Values from experiment

- ErCl3 (monoclinic): heat of fusion (experimental) 33 kJ/mol
- SrSO4: heat of fusion (experimental) 36 kJ/mol
- AgBr (cubic): heat of fusion (experimental) 9.2 kJ/mol
- Te (A8): heat of fusion (experimental) 18 kJ/mol
- NaCl: heat of fusion (experimental) 30 kJ/mol
- S7NH: heat of fusion (experimental) 19 kJ/mol
- Bi: heat of fusion (experimental) 10 kJ/mol
- Si: heat of fusion (experimental) 50 kJ/mol
- Nb2O5: heat of fusion (experimental) 104 kJ/mol
- As4O6 (cubic): heat of fusion (experimental) 49 kJ/mol
- In (face-centred tetragonal): heat of fusion (experimental) 3.3 kJ/mol
- Na2Si2O5 (α): heat of fusion (experimental) 28 kJ/mol
- InSb: heat of fusion (experimental) 51 kJ/mol
- Li2B4O7: heat of fusion (experimental) 120 kJ/mol
- Pb: heat of fusion (experimental) 4.9 kJ/mol
- WCl5: heat of fusion (experimental) 21 kJ/mol
- CsNO3: heat of fusion (experimental) 14 kJ/mol
- SiO2: heat of fusion (experimental) 9.2 kJ/mol
- Ga2Se3 (1293 K): heat of fusion (experimental) 48 kJ/mol
- Al (Fm-3m, fcc): heat of fusion (experimental) 11 kJ/mol
- TaBr5: heat of fusion (experimental) 46 kJ/mol
- HCl (II): heat of fusion (experimental) 2 kJ/mol
- Na2Ti3O7: heat of fusion (experimental) 155 kJ/mol
- Na2O: heat of fusion (experimental) 48 kJ/mol